Laboratory data

[lab-measured] LaB6 (polycrystal, approximate, load 0.49 to 0.98 N): Vickers hardness = 29.4 GPa
[lab-measured] Ag (electrodeposited): Vickers hardness = 0.98 GPa
[lab-measured] MoSi2 (I4/mmm, polycrystal, C11b, hot-pressed at 1920 C, grain size 31.9 um): Vickers hardness = 8.92 GPa
[lab-measured] Ti3Si0.75Ge0.25C2 (polycrystal): Vickers hardness = 2.5 GPa